Experimental results

- Co3(AsO4)2(H2O)8 (erythrite): monoclinic angle β (measured) 105 °
- (NH4)8P8O24(H2O)3: monoclinic angle β (measured) 112 °
- Sr2SiS4 (monoclinic): monoclinic angle β (measured) 108 °
- Li2Cr2O7(H2O)2: monoclinic angle β (measured) 94 °
- ScInSi2O7: monoclinic angle β (measured) 103 °
- S (β, monoclinic, 293 K): monoclinic angle β (measured) 96 °
- CaMgSi2O6 (diopside): monoclinic angle β (measured) 106 °
- F (α, mC8, 4.2 K): monoclinic angle β (measured) 102 °